composition & method & birefringence \\
\hline
SiO2 (β-quartz (high temperature), high-temperature phase) & experiment & 0.007 \\
Cs2Co(SO4)2(H2O)6 (at 589 nm, monoclinic Tutton's salt) & experiment & 0.0075 \\
CaMgSi2O6 (diopside, natural gem mineral) & experiment & 0.029 \\
LiTaO3 (stoichiometric composition) & experiment & 0.002 \\
Rb2Mn(SO4)2(H2O)6 (at 589 nm, monoclinic Tutton's salt) & experiment & 0.014 \\
SiO2 (C2221, at 589 nm, α-tridymite) & experiment & 0.004 \\
SnO2 (P42/mnm, at 589 nm, rutile, approximate, stated for 500-650 nm) & experiment & 0.1 \\
CaSO4(H2O)2 (at 850 nm, gypsum, gamma minus alpha, 290 K) & experiment & 0.00873 \\
Mg3Si4O10(OH)2 (talc, approximate value) & experiment & 0.05 \\
KAl3Si3O10(OH)2 (at 589 nm, muscovite) & experiment & 0.037 \\
CaWO4 (I41/a, scheelite, natural gem mineral) & experiment & 0.017 \\
K3Na(SO4)2 (glaserite) & experiment & 0.006 \\
Al2PO4(OH)3 (augelite) & experiment & 0.017 \\
CaSO4(H2O)2 (gypsum, approximate value) & experiment & 0.009 \\
CaSO4(H2O)2 (at 589 nm, gypsum) & experiment & 0.009 \\
NaAl3(PO4)2(OH)4 (at 589 nm, brazilianite) & experiment & 0.019 \\
K3NaFeCl6 (at 589 nm, rinneite) & experiment & 0.001 \\
BaSO4 (Pnma, at 589 nm, barytes, approximate, natural mineral) & experiment & 0.012 \\
K2Cu(SO4)2(H2O)6 (at 589 nm, monoclinic Tutton's salt) & experiment & 0.0184 \\
Cu3(CO3)2(OH)2 (P21/c, azurite, natural mineral) & experiment & 0.11 \\
Mg3Si4O10(OH)2 (talc, average value for the natural mineral) & experiment & 0.05 \\
CsB3O5 (P212121, at 532 nm) & experiment & 0.0608 \\
CuAl6(PO4)4(OH)8(H2O)4 (at 589 nm, turquoise) & experiment & 0.04 \\
CdSe (P63mc, wurtzite) & experiment & 0.019 \\
Mg3(OH)6Mg2Al(Si3AlO10)(OH)2 (clinochlore) & experiment & 0.005 \\
PbZn(VO4)(OH) (descloizite) & experiment & 0.165 \\
GaSe (P-6m2) & experiment & 0.34 \\
Fe2SiO4 (at 589 nm, fayalite) & experiment & 0.05 \\
PbCO3 (at 589 nm, cerussite) & experiment & 0.274 \\
ZrSiO4 (I41/amd, at 589 nm, zircon, white gem zircon) & experiment & 0.059 \\
LiAlSi2O6 (at 589 nm, spodumene, natural gem mineral) & experiment & 0.016 \\
LiTaO3 (R3c, stoichiometric, negative sign) & experiment & 0.002 \\